(NH4)3ZrF7 (Fm-3m, directly measured density) by measurement -> density 2.2 g/cm³
MnCO3 (rhodochrosite, approximate specific gravity, natural mineral) by measurement -> density 3.7 g/cm³
B10H14 (298 K) by measurement -> density 0.9 g/cm³
ZrSiO4 (zircon) by measurement -> density 4.7 g/cm³
RbZr2(PO4)3 (X-ray density) by measurement -> density 3.5 g/cm³
Bi0.95La0.05FeO3 (ceramic, X-ray density, nominal composition, minor impurity phases present) by measurement -> density 8.3 g/cm³
Ca2Mg11(CO3)9(HCO3)4(OH)4(H2O)6 (R32, sergeevite, from X-ray cell) by measurement -> density 2.6 g/cm³
Sn (I41/amd, β, 293 K) by measurement -> density 7.3 g/cm³
KMgCl3(H2O)6 by measurement -> density 1.6 g/cm³
As (printed as specific gravity) by measurement -> density 5.7 g/cm³
Ru11B8 (orthorhombic, theoretical density from lattice) by measurement -> density 11 g/cm³
Zr by measurement -> density 6.5 g/cm³
YB61.75 (Fm-3c) by measurement -> density 2.6 g/cm³
OsAs2 (Pnnm, loellingite) by measurement -> density 11 g/cm³
Na2CaAl4Si6O20(H2O)5 (gonnardite) by measurement -> density 2.3 g/cm³
KBrO3 by measurement -> density 3.2 g/cm³